Values from experiment

## As (at STP)
Lab-measured results
density: 5.78 g/cm³

## MgSiO3 (enstatite, 298 K)
Lab-measured results
density: 3.198 g/cm³

## Cr2N (hexagonal, theoretical (fully dense) density)
Lab-measured results
density: 6.51 g/cm³

## CuPb2(AsO4)(SO4)(OH) (arsentsumebite, calculated from X-ray cell)
Lab-measured results
density: 6.481 g/cm³

## TiCl3
Lab-measured results
density: 2.71 g/cm³

## SiO2 (hexagonal, listed as specific gravity)
Lab-measured results
density: 2.64 g/cm³

## Pu (I4/mmm, δ′, 738 K)
Lab-measured results
density: 16 g/cm³

## AlN (ceramic, 98% purity)
Lab-measured results
density: 3.3 g/cm³